{"formula": "Al2O3 (R-3c, ceramic, α, 99.9% pure, 3.96 g/cm3, grain size 1-6 um)", "source": "lab-measured", "density [g/cm³]": 3.96}
{"formula": "K2Mg5Si12O30 (hexagonal)", "source": "lab-measured", "density [g/cm³]": 2.58}